Values from experiment

## TiN (film, fcc, sputtered film)
Experimental results
nanoindentation hardness: 21 GPa

## Cr0.77Mo0.23N (film, magnetron sputtered, before sulfurizing, 298 K)
Experimental results
nanoindentation hardness: 24.33 GPa

## C (amorphous, film, diamond-like carbon, sputtered at room temperature, 100 W, on Al)
Experimental results
nanoindentation hardness: 10.6 GPa

## Cr0.415Al0.585N (Fm-3m, film, cubic B1)
Experimental results
nanoindentation hardness: 36.3 GPa